According to lab measurements, SiO2 (polycrystal, quartz, 293 to 373 K) has a linear thermal expansion coefficient of 11 10⁻⁶/K.
According to lab measurements, PbMoO4 (I41/a, scheelite, in the basal plane, 298 K) has a linear thermal expansion coefficient of 10 10⁻⁶/K.
In the laboratory, CaAl2Si2O8 (ceramic, anorthite, 95 to 97% pure, 298 to 373 K) shows a linear thermal expansion coefficient of 3.5 10⁻⁶/K.
In the laboratory, ZrSiO4 (average coefficient, in the basal plane) shows a linear thermal expansion coefficient of 3.7 10⁻⁶/K.
In the laboratory, SiC (CVD material, indicative value, 298 K) shows a linear thermal expansion coefficient of 2.2 10⁻⁶/K.
According to lab measurements, Ga0.47In0.53As (F-43m, zincblende) has a linear thermal expansion coefficient of 5.5 10⁻⁶/K.
In the laboratory, Rh (Fm-3m, fcc) shows a linear thermal expansion coefficient of 8.4 10⁻⁶/K.
According to lab measurements, Ba8Pt2.7Ge41.8 (clathrate type I, 150 to 300 K) has a linear thermal expansion coefficient of 11 10⁻⁶/K.
According to lab measurements, Ag (293 K) has a linear thermal expansion coefficient of 18 10⁻⁶/K.
In the laboratory, W (293 K) shows a linear thermal expansion coefficient of 4.5 10⁻⁶/K.
According to lab measurements, MoSi2 (ceramic, mean up to 1000 C) has a linear thermal expansion coefficient of 8.5 10⁻⁶/K.
In the laboratory, BN (hexagonal, CVD, along c, 293 K) shows a linear thermal expansion coefficient of 40 10⁻⁶/K.
According to lab measurements, NiFe2O4 (spinel, listed for 800 °C) has a linear thermal expansion coefficient of 11 10⁻⁶/K.
In the laboratory, Si3N4 (α, 1273 K) shows a linear thermal expansion coefficient of 3.7 10⁻⁶/K.
In the laboratory, UAl3 (293 K) shows a linear thermal expansion coefficient of 15 10⁻⁶/K.
According to lab measurements, Sc2(WO4)3 (mean linear coefficient, 73 to 873 K) has a linear thermal expansion coefficient of -1.4 10⁻⁶/K.
In the laboratory, Cs0.89Fe3(Si3.08Fe0.90Al0.02)O10(OH)2 (C2/m, Cs-tetra-ferri-annite, mean from room temperature, along a*) shows a linear thermal expansion coefficient of 0.7 10⁻⁶/K.
In the laboratory, Sn (90 to 289 K) shows a linear thermal expansion coefficient of 23 10⁻⁶/K.
According to lab measurements, Ga2O3 (film, ε, film on (0001) GaN, affected by thermal stress from substrate, along c) has a linear thermal expansion coefficient of 11 10⁻⁶/K.
According to lab measurements, Ti (polycrystal, commercially pure, ASTM grade 3, 293 to 923 K) has a linear thermal expansion coefficient of 10 10⁻⁶/K.
According to lab measurements, Si3N4 (amorphous, film) has a linear thermal expansion coefficient of 4.2 10⁻⁶/K.
According to lab measurements, ZrW2O8 (cubic, 0 to 350 K) has a linear thermal expansion coefficient of -9.1 10⁻⁶/K.
In the laboratory, Mg2Al4Si5O18 (powder, cordierite, mean linear, relatively pure natural cordierite prefired at 1100 C, 293 to 673 K) shows a linear thermal expansion coefficient of 1.8 10⁻⁶/K.
In the laboratory, SiC (polycrystal, CVD, typical value, process dependent) shows a linear thermal expansion coefficient of 2.4 10⁻⁶/K.